Values from experiment

composition, source, Schottky barrier for electrons [eV]
"Si (polycrystal, n-type poly-Si, ideality factor 2.0, with PtSi)", lab-measured, 0.55
ZnO (with Au), lab-measured, 0.66
"CdTe ((110) face, UHV-cleaved, specimen A with deep level near 1 eV, with Au)", lab-measured, 0.67
"Si (heavily doped n-type, annealed 300 C, with Mg2Si)", lab-measured, 0.52
"ZnO (vacuum-cleaved surface, with Pd, 298 K)", lab-measured, 0.68
"Si ((100) face, unetched control, possible thin interfacial layer, with Au, 298 K)", lab-measured, 1.02
"Si ((111) face, n-type, type B root3 x root3 interface, with CoSi2)", lab-measured, 0.27
"Ge (n-type, with Pb, 300 K)", lab-measured, 0.38
"MoS2 (exfoliated flake, with Pt)", lab-measured, 0.22
"GaAs ((110) face, n-type, clean UHV-cleaved surface, unannealed, with Ag, I-V)", lab-measured, 0.89
"ZnO ((000-1) face, O-polar, ideality factor 1.03, with Pd)", lab-measured, 0.83
"GaAs (n-type, Pt/Ni bilayer contact, unreacted, with Ni)", lab-measured, 0.88